Values from experiment

## Al2O3
Measured results
Vickers hardness: 1365 kgf/mm²

## CrN (fcc metal lattice, microhardness)
Measured results
Vickers hardness: 1090 kgf/mm²

## Pt0.442Rh0.558 (annealed)
Measured results
Vickers hardness: 120 kgf/mm²

## MoS2 ((100) face)
Measured results
Vickers hardness: 900 kgf/mm²